Task: give the experimental result for InSb (F-43m, zincblende, direct).
Answer: band gap 0.2 eV

Q: What band gap has been measured for CdS (77 K)?
A: 2.55 eV.

Task: give the experimental result for PbO (P4/nmm, litharge (α, tetragonal)).
Answer: band gap 1.9 eV

Task: give the experimental result for Si (indirect, approximate value, 300 K).
Answer: band gap 1.1 eV

Task: give the experimental result for Tb2Sn3Se9.
Answer: band gap 1.24 eV

Q: What band gap has been measured for C (diamond, 298 K)?
A: 5.45 eV.

Task: give the experimental result for ZnTe (cubic, direct, fit extrapolated to 0 K, 0 K).
Answer: band gap 2.39 eV

Task: give the experimental result for GaAs (direct, 0 K).
Answer: band gap 1.5 eV

Task: give the experimental result for CdGeAs2 (p-type, photoconductivity, 80 K).
Answer: band gap 0.54 eV

Task: give the experimental result for CdSe (n-type).
Answer: band gap 1.6 eV

Task: give the experimental result for Al2O3 (from linear temperature dependence to 0 K, VUV reflectance, 0 K).
Answer: band gap 9.1 eV

Task: give the experimental result for NaI (reflection spectra, 78 K).
Answer: band gap 5.86 eV